Laboratory data

When Yb(PO3)3 (P21/c, average, 6-coordinate Yb, for Yb-O) is measured, the bond length is 2.2 Å.
Researchers measured Al5BO9 (mean over Al3 site AlO5 polyhedron, for Al-O, 873 K) and found that its bond length is 1.9 Å.
Researchers measured Fe (Fm-3m, γ, fcc, for Fe-Fe) and found that its bond length is 2.6 Å.
Researchers measured Eu2O3 (Mn2O3 type, for Eu-O) and found that its bond length is 2.3 Å.
When GdB2 (P6/mmm, AlB2 type, for B-B) is measured, the bond length is 1.9 Å.
When Rb2Te (Fm-3m, anti-fluorite, for Rb-Te) is measured, the bond length is 3.7 Å.
Researchers measured H2O (ice, covalent O-H, hydrogen-bonded, for O-H) and found that its bond length is 0.97 Å.
Researchers measured Ca3Sc2Si3O12 (Ia-3d, garnet, shorter of two Ca-O distances, for Ca-O) and found that its bond length is 2.4 Å.
Researchers measured Cu (rounded value, for Cu-Cu) and found that its bond length is 2.5 Å.
When BaY2F8 (C2/m, shortest of four distinct distances, for Y-F) is measured, the bond length is 2.2 Å.
When Zr (α, hexagonal, α-Zr phase in samples with 0-10 at.% D, for Zr-Zr, 298 K) is measured, the bond length is 3.2 Å.
When BaSi4O9 (P-6c2, powder, benitoite type, six shortest Ba-O bonds, all equal, for Ba-O) is measured, the bond length is 2.7 Å.
Researchers measured La0.8Ca0.2Cr0.87Co0.1Cu0.03O3 (La-O2 bond, for La-O) and found that its bond length is 2.5 Å.
When K3Fe2S4 (Pnma, average of several distances, for Fe-S) is measured, the bond length is 2.3 Å.
Researchers measured PaOBr3 (C2, to Br(4), bridging, longest Pa-Br, for Pa-Br) and found that its bond length is 3 Å.
When U (for U-U, 298 K) is measured, the bond length is 2.8 Å.
Researchers measured SiO2 (low cristobalite (called β in source), for Si-O) and found that its bond length is 1.6 Å.
Researchers measured PBr5 (in PBr4+ group, P-Br(2), for P-Br) and found that its bond length is 2.2 Å.
Researchers measured K2Pt(CN)4Br0.3(H2O)3.2 (Pt-Pt spacing along chain, for Pt-Pt, along c) and found that its bond length is 2.9 Å.
Researchers measured K2ZrSi3O9 (P63/m, wadeite, for Si-O) and found that its bond length is 1.6 Å.
When Hf3Ni2Si3 (Cmcm, orthorhombic, for Ni-Si) is measured, the bond length is 2.3 Å.
Researchers measured Rb2Cr2O7 (C2/c, bridging O, preliminary data, for Cr-O) and found that its bond length is 1.8 Å.
Researchers measured GaPO4 (P3121, low-quartz, two longer of four bonds, for P-O) and found that its bond length is 1.5 Å.
When Gd3Cl3C (Gd3Cl3C type, shortest Gd-Gd, shared octahedron edges, for Gd-Gd) is measured, the bond length is 3.3 Å.
When In2O3 (R-3c, Al2O3 type (corundum), mean distance, six-coordinate metal, for In-O) is measured, the bond length is 2.2 Å.
When CaFe3(OH)Si2O8 (mean Si-O distance in the silicate tetrahedra, for Si-O) is measured, the bond length is 1.6 Å.
Researchers measured MgAl2O4 (Fd-3m, spinel, tetrahedral site, for Mg-O) and found that its bond length is 1.9 Å.
When PtSb2 (Pa-3, pyrite, for Pt-Sb) is measured, the bond length is 2.7 Å.
Researchers measured AuCN (for C-N) and found that its bond length is 1.1 Å.
Researchers measured CuS (P63/mmc, covellite, within S2 pair, for S-S) and found that its bond length is 2.1 Å.
Researchers measured K2CrO4 (Pnma, one of three listed Cr-O distances, for Cr-O) and found that its bond length is 1.6 Å.
Researchers measured NaBO2 (shorter of two distinct B-O distances in B3O6 ring anion, for B-O) and found that its bond length is 1.3 Å.